Laboratory data

Researchers measured Pb10Ag3Sb11S28 (Pnma, at 580 nm, owyheeite, R2, higher of two polarisations) and found that its reflectance is 43.7 %.
Researchers measured Pt (at 1060 nm, listed for 0.9-1.1 um band) and found that its reflectance is 72.9 %.
When Co3S4 (Fd-3m, at 540 nm, linnaeite) is measured, the reflectance is 43.6 %.
When MgFe2O4 (magnesioferrite, visible light) is measured, the reflectance is 17.5 %.
Researchers measured Bi2Se3 (R-3m, at 400 nm, paraguanajuatite, R1, lower of two polarisations, natural mineral) and found that its reflectance is 47 %.
Researchers measured Cu (film, at 220 nm, fresh vacuum-evaporated surface) and found that its reflectance is 40.4 %.
Researchers measured Al (at 248 nm) and found that its reflectance is 92.4 %.
When Ag (film, at 500 nm, evaporated) is measured, the reflectance is 97.7 %.
When Ag4SeS (at 546 nm, aguilarite, monoclinic, in air, R1 (minimum) polarisation direction) is measured, the reflectance is 33.9 %.
When Pb19Sb13S35Cl7 (at 580 nm, ardaite, R2, polarised, natural mineral) is measured, the reflectance is 34.7 %.
When C (P63/mmc, (001) face, at 6200 nm, graphite, approximate value, zero magnetic field, photon energy about 0.2 eV, 4.2 K) is measured, the reflectance is 70 %.
When Ni (at 600 nm, polished metal) is measured, the reflectance is 65 %.
Researchers measured Pd3Pb2 (at 440 nm, plumbopalladinite, R1, natural mineral) and found that its reflectance is 43.5 %.
Researchers measured Au (at 700 nm, polished, near-normal incidence) and found that its reflectance is 93 %.
Researchers measured K (at 454.6 nm) and found that its reflectance is 91.2 %.
When Pt (at 193 nm) is measured, the reflectance is 25 %.
When CoAl (Pm-3m, at 720 nm, CsCl structure, polished and annealed, hemispherical collection, 298 K) is measured, the reflectance is 53.7 %.
Researchers measured Al (film, at 650 nm) and found that its reflectance is 90.5 %.
Researchers measured FeTe2 (Pnnm, at 700 nm, frohbergite, R1, lower of bireflectance pair) and found that its reflectance is 56.2 %.
Researchers measured Ag2SnFeS4 (at 480 nm, hocartite, in the basal plane) and found that its reflectance is 24.8 %.
Researchers measured Pb5Sb4S11 (P21/c, at 580 nm, boulangerite, R1, polarised) and found that its reflectance is 37.4 %.
When CoS2 (Pa-3, at 700 nm, cattierite, natural mineral, minor Ni and Fe) is measured, the reflectance is 43.3 %.
Researchers measured V7S8 (P3221, at 640 nm, eliopoulosite, natural mineral, e' ray (partial extraordinary, not exactly along c)) and found that its reflectance is 43.8 %.
Researchers measured Fe (at 124 nm) and found that its reflectance is 21.3 %.